For BaSn₂S₅, Eg = 2.35 eV.

TaB is a metallic conductor, and has no bandgap.